Experimental results

Experiments find that Fe (industrial pure iron, 99.8% Fe) has a saturation magnetisation of 2.14 T.
Experiment gives Fe3O4 (Fd-3m, spinel, 0 K) a saturation magnetisation of 0.641 T.
Experiment gives Fe2B (tetragonal, 293 K) a saturation magnetisation of 1.596 T.
Experiments find that Fe (annealed, 298 K) has a saturation magnetisation of 2.16 T.
Experiments find that Mn4N (film) has a saturation magnetisation of 0.138 T.
Experiment gives Ni2MnGa (nonmodulated tetragonal martensite, nominal composition) a saturation magnetisation of 0.603 T.
Experiments find that Y3Fe5O12 (298 K) has a saturation magnetisation of 0.18 T.
Experiment gives MgO (film, 170 nm thick, sputtered, maximum reported) a saturation magnetisation of 0.00716 T.
Experiment gives MgFe2O4 (polycrystal, spinel, 293 K) a saturation magnetisation of 0.107 T.
Experiments find that FePt (P4/mmm, L1_0) has a saturation magnetisation of 1.4 T.
Experiment gives Fe0.1Mg0.9O (film, 30 nm thick, inkjet printed, 298 K) a saturation magnetisation of 0.00792 T.
Experiment gives Y3Ga0.9In0.3Fe3.8O12 (Ia-3d, garnet, 293 K) a saturation magnetisation of 0.05 T.
Experiment gives Y3Fe5O12 (garnet) a saturation magnetisation of 0.17 T.
Experiment gives Fe (near 0 K) a saturation magnetisation of 2.2 T.
Experiment gives Eu1.0Tm2.0Fe5O12 (film, garnet) a saturation magnetisation of 0.138 T.
Experiments find that Yb2Fe14B (295 K) has a saturation magnetisation of 1.2 T.
Experiments find that Ni0.771Fe0.229 (78Ni-22Fe by weight) has a saturation magnetisation of 1.05 T.
Experiments find that BaSc0.4Fe11.6O19 (film, magnetoplumbite, grown at 50 mTorr O2) has a saturation magnetisation of 0.39 T.
Experiment gives NiFe2O4 (spinel, 293 K) a saturation magnetisation of 0.32 T.
Experiments find that Ni0.50Co0.50 (298 K) has a saturation magnetisation of 1.26 T.
Experiment gives Fe (α, extrapolated to 0 K, 0 K) a saturation magnetisation of 2.17 T.
Experiments find that Gd0.19Co0.81 (amorphous, film, evaporated film, 298 K) has a saturation magnetisation of 0.046 T.
Experiment gives FeBO3 (R-3c, calcite type, weak ferromagnetic moment, 300 K) a saturation magnetisation of 0.011 T.
Experiment gives Fe0.632Ge0.368 (amorphous, film, extrapolated to 0 K, 0 K) a saturation magnetisation of 1.051 T.
Experiment gives Co60Fe20B20 (298 K) a saturation magnetisation of 1.14 T.
Experiments find that Co (saturation at 0 K) has a saturation magnetisation of 1.797 T.
Experiments find that (Gd0.95Tb0.05)24Fe76 (amorphous, film) has a saturation magnetisation of 0.101 T.
Experiments find that Fe0.1Zn0.9O (film, 45 nm thick, inkjet printed, 298 K) has a saturation magnetisation of 0.0313 T.
Experiments find that Sr2FeMoO6 (double perovskite, 298 K) has a saturation magnetisation of 0.251 T.
Experiments find that Li0.5Fe2.5O4 (spinel, approximate, 298 K) has a saturation magnetisation of 0.35 T.
Experiments find that Mn3Ga (I4/mmm, film, D0_22, on SrTiO3 (001), 300 K) has a saturation magnetisation of 0.195 T.
Experiment gives Co86P14 (amorphous, multilayered electrodeposit, average composition) a saturation magnetisation of 0.86 T.